Reported measurements

Si0.89C0.11 (amorphous, film, hydrogenated (a-Si1-xCx:H), Tauc plot) | experimental | optical gap 1.95 eV
CdTe (film, cubic, as-deposited, electroplated at 85 C, Tauc plot) | experimental | optical gap 1.48 eV
BiOBr (powder, tetragonal, particles with dominant {001} facets, UV-vis diffuse reflectance) | experimental | optical gap 3.15 eV
Bi2MoO6 (powder, γ, direct-gap Kubelka-Munk plot, 16 nm crystallites, diffuse reflectance) | experimental | optical gap 2.84 eV
ZnO | experimental | optical gap 3.2 eV
Cu2ZnSiS4 (powder, β, approximate, absorption edge of α/β mixture, diffuse reflectance) | experimental | optical gap 3.2 eV
V2O5 (film, sol-gel spin-coated, acetone added to sol, annealed 320 C) | experimental | optical gap 2.7 eV
CdO (film, SILAR film, bath pH 12.5, 2360 nm thick) | experimental | optical gap 2.35 eV
Zn0.85Li0.15O (film, direct, nominal Li content, sol-gel film on glass, Tauc plot) | experimental | optical gap 3.22 eV
TiO2 (I41/amd, powder, anatase, after UV irradiation, diffuse reflectance) | experimental | optical gap 3.29 eV
ZnSe (film, buffer layer in CIGSS solar cell, quantum efficiency) | experimental | optical gap 2.67 eV
AlSb (minimum photon energy for interband absorption, 298 K) | experimental | optical gap 1.5 eV
ZrO2 (film, mixed orthorhombic and monoclinic, as-deposited, sputtered, 75 nm thick, optical transmittance) | experimental | optical gap 5.82 eV
CoP3 (skutterudite, optical measurements) | experimental | optical gap 0.45 eV
SbSBr (approximate, light absorption) | experimental | optical gap 2.2 eV
TiO2 (Pbca, powder, brookite, diffuse reflectance) | experimental | optical gap 3.26 eV